formula & method & Young's modulus [GPa] \\
\hline
Mg (annealed, 298 K) & experiment & 45 \\
Mo & experiment & 318 \\
NaBr (Fm-3m, rock salt, along [100]) & experiment & 34.8 \\
Th & experiment & 74.5 \\
Sm (rhombohedral) & experiment & 50 \\
Si (bulk, along [110]) & experiment & 170 \\
Pb0.05Sn0.95Te (Fm-3m, NaCl type, along [111], 298 K) & experiment & 38.5 \\
Al (polycrystal, hard drawn, in tension) & experiment & 69 \\
Te (crystallographic direction not reported, 298 K) & experiment & 41.3 \\
Se (amorphous, derived from measured elastic constants) & experiment & 10.21 \\
Au (annealed) & experiment & 77.2 \\
HfC (density 11.94 g/cm3, 298 K) & experiment & 424.4 \\
Al (polycrystal, hard drawn, approximate) & experiment & 70 \\
Ta (bcc, 1273 K) & experiment & 152 \\
SiC (ceramic, dense) & experiment & 467 \\
MgF2 (polycrystal, hot pressed, 293 K) & experiment & 142 \\
Al2O3 (density 3.85 g/cm3) & experiment & 350 \\
Mg (polycrystal, extruded at 350 C) & experiment & 45.3 \\
Ta (bcc) & experiment & 188 \\
Cr2AlC (film, approximate, 1.2 um sputtered film on Inconel 718) & experiment & 260 \\
PbZn0.2933Nb0.5867Ti0.12O3 (1/s11 at constant electric field, along 1 axis) & experiment & 54 \\
B4C (whisker, along its axis) & experiment & 482 \\
SiC (ceramic, α, sintered, density 3.16 g/cm3) & experiment & 400 \\
Ni (drawn) & experiment & 206.84 \\